When TmCo2B2C (at 15 T, 0.65 K) is measured, the saturation moment per atom is 0.75 μB.
Researchers measured MnFe2O4 (Fd-3m, spinel, 300 K) and found that its saturation moment per atom is 0.47 μB.
Researchers measured Pd2MnSn (ground state) and found that its saturation moment per atom is 1.1 μB.
Researchers measured TbAl2 (4.2 K) and found that its saturation moment per atom is 2.9 μB.
When CuFe2O4 (Fd-3m, spinel, from saturation magnetisation) is measured, the saturation moment per atom is 0.19 μB.
When Cu2MnIn (from low-temperature saturation magnetisation) is measured, the saturation moment per atom is 1 μB.
Researchers measured CrBr3 (extrapolated to 0 K, 0 K) and found that its saturation moment per atom is 0.75 μB.
Researchers measured TbZn (Pm-3m, CsCl type) and found that its saturation moment per atom is 4.2 μB.
When Fe0.01Pd0.99 (disordered fcc, approximate, per Fe atom, low temperature) is measured, the saturation moment per atom is 0.08 μB.
When TiBe1.8Cu0.2 (from spontaneous magnetization) is measured, the saturation moment per atom is 0.073 μB.
Researchers measured Co2Mn0.5Ti0.5Ge (low temperature compared to Tc) and found that its saturation moment per atom is 0.85 μB.
When Li0.5FeCr1.5O4 (spinel, 0 K) is measured, the saturation moment per atom is 0.079 μB.